Measured properties

- Sb2O3 (298 K): formation enthalpy (measured) -705.48 kJ/mol
- Cs2MoCl6 (298 K): formation enthalpy (measured) -1512 kJ/mol
- CuCl2 (monoclinic, 298 K): formation enthalpy (measured) -215.5 kJ/mol
- TiH2 (cubic, 298 K): formation enthalpy (measured) -144 kJ/mol